Measured properties

## SO2 (triple point, 12.56 mm Hg)
Measured results
melting point: 198 K

## H2 (solid, triple point)
Measured results
melting point: 14 K